Tl4SiS4 is a semiconductor with a band gap of about 2.2 eV. Tl3TaS4 is characterized by a band gap of around 2.6 eV. TlS has a 0.9 eV band gap. Zr3Tl is metallic, so its band gap is 0 eV.